Values from experiment

## K0.5Na0.5NbO3 (P4mm, tetragonal perovskite, 474 K)
Measured results
unit cell: a = 3.977 Å, c = 4.019 Å

## FeF2 (P42/mnm, rutile, 298 K)
Measured results
unit cell: a = 4.696 Å, c = 3.308 Å

## Nd2O2SO4 (powder, orthorhombic)
Measured results
unit cell: c = 13.22 Å

## Na3(NO3)(SO4)(H2O) (darapskite)
Measured results
unit cell: a = 10.564 Å, b = 6.913 Å, c = 5.189 Å

## Tl2Ba2CuO6 (I4/mmm)
Measured results
unit cell: a = 3.866 Å, b = 3.866 Å, c = 23.239 Å

## Ba4Ge3Se9Br2 (hexagonal)
Measured results
unit cell: a = 10.235 Å, c = 12.531 Å

## Al2V10O28(H2O)22 (powder)
Measured results
unit cell: a = 10.618 Å, b = 18.296 Å, c = 21.56 Å

## YAl (orthorhombic)
Measured results
unit cell: a = 3.892 Å, b = 11.545 Å, c = 4.394 Å

## Ge3Bi2Te6 (trigonal)
Measured results
unit cell: a = 4.273 Å, c = 62.634 Å

## CsH2PO4 (III (paraelectric, monoclinic), P21/m cell, Z=2, 298 K)
Measured results
unit cell: a = 7.901 Å, b = 6.369 Å, c = 4.873 Å

## Ca4Na6F2(SO4)6 (H5_7 type)
Measured results
unit cell: a = 9.53 Å

## Mo5Si3 (I4/mcm, W5Si3 type)
Measured results
unit cell: a = 9.642 Å, c = 4.905 Å

## SnP2O7 (K6_1)
Measured results
unit cell: a = 7.98 Å

## Mg1.6Fe0.8V0.6O4 (Fd-3m, spinel, slowly cooled)
Measured results
unit cell: a = 8.383 Å

## Dy3Ni7B2 (P63/mmc, 298 K)
Measured results
unit cell: c = 14.331 Å

## AlP
Measured results
unit cell: a = 5.43 Å

## Li (P63/mmc, hcp, structure assignment uncertain, 78 K)
Measured results
unit cell: a = 3.08 Å

## Er5Co6Sn18 (I41/acd, Sn1-xErxEr4Rh6Sn18 type)
Measured results
unit cell: a = 13.531 Å, c = 26.997 Å

## Fe3O4 (Fd-3m, inverse spinel, 673 K)
Measured results
unit cell: a = 8.437 Å

## Sr4Ce6Si6O24(OH)2 (apatite, hydrothermally synthesized)
Measured results
unit cell: a = 9.67 Å, c = 7.14 Å

## In (tetragonal, face-centred tetragonal cell, 298 K)
Measured results
unit cell: a = 4.59 Å, c = 4.94 Å

## SrS (cF8)
Measured results
unit cell: a = 6.02 Å

## LiH3(SeO3)2 (298 K)
Measured results
unit cell: a = 6.255 Å, b = 7.882 Å, c = 5.434 Å

## Dy6FeGe2S14 (hexagonal)
Measured results
unit cell: a = 9.771 Å, c = 5.769 Å

## CuAlSe2 (I-42d, chalcopyrite)
Measured results
unit cell: a = 5.602 Å

## Al4C3 (R-3m, D7_1)
Measured results
unit cell: a = 3.329 Å, c = 24.933 Å

## MgBe13 (Fm-3c, NaZn13 type)
Measured results
unit cell: a = 10.16 Å

## TiO2 (tF12)
Measured results
unit cell: a = 3.79 Å

## Cr (α, bcc, Pd-containing alloy, lattice constant unchanged from pure Cr)
Measured results
unit cell: a = 2.89 Å

## Zr (P63/mmc, α, hcp, contains about 2% Hf, 950 K)
Measured results
unit cell: a = 3.246 Å, c = 5.185 Å

## Rh2MnAl (B2, doubled B2 cell, 298 K)
Measured results
unit cell: a = 6.005 Å

## NdRbP4O12 (monoclinic, PrNH4P4O12 type)
Measured results
unit cell: a = 7.845 Å, b = 12.691 Å, c = 10.688 Å